Values from experiment

Researchers measured HCl (solid) and found that its ferroelectric Curie temperature is 98 K.
When BaTiO3 (perovskite) is measured, the ferroelectric Curie temperature is 403 K.
When Co3B7O13I (boracite, cubic -43m to orthorhombic mm2 transition) is measured, the ferroelectric Curie temperature is 197 K.
When Ba0.7Sr0.3TiO3 (approximate, from composition of phase boundary) is measured, the ferroelectric Curie temperature is 295 K.